Measured properties

Task: give the experimental result for LiNbO3 (trigonal, 298 K).
Answer: piezoelectric coefficient d22 21 pC/N

Task: give the experimental result for Li2SO4(H2O) (monoclinic, point group 2).
Answer: piezoelectric coefficient d22 16.3 pC/N

Task: give the experimental result for LiNbO3 (corundum, 298 K).
Answer: piezoelectric coefficient d22 21 pC/N

Q: What piezoelectric coefficient d22 has been measured for LiNa3(MoO4)2(H2O)6 (magnitude, sign undetermined)?
A: 2.5 pC/N.

Task: give the experimental result for BiB3O6 (converse effect, axis 2 along monoclinic unique axis).
Answer: piezoelectric coefficient d22 -35.8 pC/N

Task: give the experimental result for Pb(Mg0.24Nb0.48Ti0.28)O3 (perovskite, 3m, [111]-poled, single-domain, 298 K).
Answer: piezoelectric coefficient d22 -312 pC/N